Measurements on SiO2 (amorphous, film, ion-beam sputtered, 150 nm on fused silica, nanoindentation) yield a Young's modulus of 64 GPa.

Measurements on BN (ceramic, hexagonal, hot-pressed, 97% BN, perpendicular to molding pressure, 297 K) yield a Young's modulus of 33.9 GPa.

By experiment, one obtains for Ca10(PO4)6(OH)2 (film, hydroxyapatite, 1.8 um coating on substrate) a Young's modulus of 108.6 GPa.

By experiment, one obtains for Tm a Young's modulus of 73.9 GPa.

Measurements on C (monolayer, graphene, free-standing monolayer membrane, in the basal plane) yield a Young's modulus of 1000 GPa.

Measurements on B4C (whisker, along whisker axis) yield a Young's modulus of 490 GPa.

Measurements on K (bcc) yield a Young's modulus of 3.175 GPa.

Measurements on Sc yield a Young's modulus of 79 GPa.